Measured properties

## TiO2 (P42/mnm, rutile, shock-induced, to dense high-pressure phase (fluorite-like suggested), along [110])
Measured results
transition pressure: 16.9 GPa

## Pr (Cmcm, oC4-U type, to oP4-Pr type, 298 K)
Measured results
transition pressure: 147 GPa

## TaAs (I41md, body-centered tetragonal, to hexagonal; structure assigned by first-principles calculation)
Measured results
transition pressure: 16 GPa

## MnO (powder, intermediate high-pressure phase, to NiAs-type (B8) structure, on compression, no pressure medium, 298 K)
Measured results
transition pressure: 120 GPa

## Sr (Im-3m, bcc, to beta-Sn type)
Measured results
transition pressure: 24 GPa

## AgI
Measured results
transition pressure: 0.2962 GPa

## Ca (Im-3m, β (bcc, W type), to γ, cP1 α-Po type)
Measured results
transition pressure: 32 GPa

## Cs (Im-3m, bcc, to Cs II (fcc))
Measured results
transition pressure: 2.37 GPa